Reported measurements

compound, source, thermal conductivity [W/(m K)]
"BeO (ceramic, typical value, 1473 K)", measured, 22.2